| formula | activation energy of ionic conduction [kJ/mol], measured |
|---|---|
| NH4H2PO4 (I-42d, I (tetragonal), from electrical conductivity) | 53.2 |
| NaBr (intrinsic) | 168 |
| AgAl11O17 (β-alumina, approximate value, for Ag, in the basal plane) | 17 |
| NaAl11O17 (β-alumina, for Na) | 15.8 |
| Li9.6P3S12 (Li10GeP2S12 type, for Li) | 25 |
| AgAl11O17 (β-alumina, approximate value, for Ag) | 17 |
| Li0.45La0.85ScO3 (ceramic, LaScO3-type perovskite, total conductivity (bulk plus grain boundary), nominal composition, for Li) | 61 |
| Li9.42Si1.02P2.1S9.96O2.04 (Li10GeP2S12 type, for Li) | 23 |
| KAlSi3O8 (powder, cold-pressed powder, 10 kHz, prepared at 600 C and 1 kb H2O, ionic mechanism favoured but not proven, 673 to 1173 K) | 82 |
| Li9.54Si1.74P1.44S11.7Cl0.3 (LGPS type, for Li) | 23 |
| RbAg4I5 (for Ag) | 7.1 |
| (Ba0.3Sr0.2La0.5)2(In0.7Fe0.3)2O5 (ceramic, cubic perovskite, oxide-ion part from fit of sigma*T; oxygen content 5+delta, for O, 973 to 1273 K) | 86.3 |
| NaAl11O17 (β-alumina, low-temperature regime, before high-temperature crossover, for Na, 300 K) | 13.4 |
| Al2(WO4)3 (Sc2(WO4)3 type, for Al) | 65.8 |
| (CeO2)0.9(Sm2O3)0.1 (fluorite, 10 mol% Sm2O3 doped, for O) | 75 |
| Na3PS4 (I-43m, cubic, for Na) | 27 |
| (ZrO2)0.92(Y2O3)0.08 (fluorite, for O) | 96 |
| RbAg4I5 (P4132, for Ag, 208 to 330 K) | 12.5 |
| K0.94Na0.06AlSi3O8 (powder, microcline, cold-pressed powder, 10 kHz, ionic mechanism favoured but not proven, 673 to 1173 K) | 82 |
| Li9.54Si1.74P1.44S11.7Cl0.3 (Li10GeP2S12 type, for Li) | 23 |
| RbAg4I5 (II, for Ag) | 17 |
| (ZrO2)0.9(Yb2O3)0.1 (for O) | 82 |
| (CeO2)0.9(Y2O3)0.1 (fluorite, 10 mol% Y2O3 doped, for O) | 95 |
| NaAl11O17 (ceramic, β-alumina, sintered disk, for Na) | 14 |
| Na3.7Y0.7Mo0.1Si2.9O9 (ceramic, Na5YSi4O12 type, grain contribution, crystallized glass-ceramic, for Na, 423 to 623 K) | 22.5 |
| Li8SiN4 (tetragonal, for Li) | 46 |
| Ag3SBr (for Ag) | 23 |
| Li7P3S11 (amorphous, 70Li2S-30P2S5 glass, for Li) | 39 |